Laboratory data

composition & method & thermal conductivity [W/(m K)] \\
\hline
Al2O3 (773 K) & experiment & 12 \\
ZrC (423 K) & experiment & 29 \\
Au (1273 K) & experiment & 249 \\
U (100 K) & experiment & 22 \\